Values from experiment

Na2(UO2)SiO4 (I41/acd) by measurement -> unit cell a = 12.72 Å, c = 13.38 Å
FeSe (P4/nmm, PbO type, tetragonal) by measurement -> unit cell a = 3.77 Å, c = 5.51 Å
In2S3 (cubic, cell with 4/3 formula units) by measurement -> unit cell a = 5.37 Å
BaZrO3 (perovskite) by measurement -> unit cell a = 4.19 Å
TmBr3 (R-3, FeCl3 type) by measurement -> unit cell a = 7 Å, c = 19.11 Å
K2Pd(CN)6 (powder, hexagonal) by measurement -> unit cell a = 7.42 Å, c = 6.65 Å
Ga0.84Bi1.8Fe0.36SbO7 (Fd-3m, pyrochlore) by measurement -> unit cell a = 10.41 Å
Rh2MnGa (B2, doubled B2 cell, 298 K) by measurement -> unit cell a = 6.05 Å
Ca2Sb2S5 by measurement -> unit cell a = 15.07 Å, b = 5.69 Å, c = 11.38 Å
LaNi5H0.5 (powder, synthesised at 200 C) by measurement -> unit cell a = 5.01 Å, c = 3.99 Å
EuF3 (P63/mmc, β, LaF3 type (tysonite)) by measurement -> unit cell a = 3.99 Å, c = 7.09 Å
Zr0.88Y0.24O2.12 (cubic) by measurement -> unit cell a = 5.15 Å
Co2SiO4 (olivine, Pbnm setting) by measurement -> unit cell a = 4.78 Å, b = 10.3 Å, c = 6 Å
EuTe by measurement -> unit cell a = 6.61 Å
CsCuTlF6 (Fd-3m, RbNiCrF6 type) by measurement -> unit cell a = 10.64 Å
CuZr (Pm-3m, CsCl type) by measurement -> unit cell a = 3.26 Å
Nb3Cl8 (hexagonal cell) by measurement -> unit cell a = 6.74 Å, c = 12.27 Å
Tm3Ga5O12 (Ia-3d, garnet) by measurement -> unit cell a = 12.23 Å
EuCr2Se4 (P6, hexagonal) by measurement -> unit cell a = 22.38 Å, c = 3.63 Å
Mg2Sn (cF12) by measurement -> unit cell a = 6.76 Å
GeNb3S6 (2H-NbS2 superstructure, hexagonal) by measurement -> unit cell a = 5.77 Å, c = 13.52 Å
TaSe2 (hexagonal) by measurement -> unit cell a = 3.43 Å, c = 12.74 Å
TlAlF4 (I4/mcm, tI24, 473 K) by measurement -> unit cell a = 5.14 Å, c = 12.81 Å
S (monoclinic) by measurement -> unit cell a = 10.92 Å, b = 10.98 Å, c = 11.04 Å